Laboratory data

Measurements on InN (film, 6.6e+20 carriers per cm³, Si-doped, n-type, Hall, 298 K) yield an electron mobility of 38 cm²/(V s). Measurements on Bi12SiO20 (trap-limited, under illumination, dc field 8.0 kV/cm, drift, 296 K) yield an electron mobility of 0.011 cm²/(V s). By experiment, one obtains for GaAs (F-43m, 1e+18 carriers per cm³, zincblende, p-type, 298 K) an electron mobility of 2000 cm²/(V s). Measurements on GaAs (5.6e+16 carriers per cm³, n-type, Cr-doped, neutron transmutation doped, annealed 800 C, Hall, 300 K) yield an electron mobility of 2560 cm²/(V s). By experiment, one obtains for Ge (film, 2.9e+16 carriers per cm³, n-type 0.5 um epitaxial layer on AlAs/GaAs(100), growth initiated at 200 C, Hall, 77 K) an electron mobility of 760 cm²/(V s). Measurements on GaN (free-standing HVPE layer, unirradiated, Hall, 300 K) yield an electron mobility of 1245 cm²/(V s). Measurements on CdSe (Hall, 80 K) yield an electron mobility of 5000 cm²/(V s). By experiment, one obtains for In2O3 (film, best degenerate n-type polycrystalline TCO film, electron density above 1e21 cm-3) an electron mobility of 35 cm²/(V s). By experiment, one obtains for GaN (film, 3.6e+19 carriers per cm³, n-type, Si-doped, MOVPE on sapphire, Hall, 298 K) an electron mobility of 122 cm²/(V s). By experiment, one obtains for ZnS (F-43m, sphalerite) an electron mobility of 200 cm²/(V s). By experiment, one obtains for In0.13Ga0.87Sb (film, 4.7e+15 carriers per cm³, n-type LPE layer, temperature not stated in table) an electron mobility of 13800 cm²/(V s). Measurements on ZnS (P63mc, α, wurtzite, along c) yield an electron mobility of 280 cm²/(V s).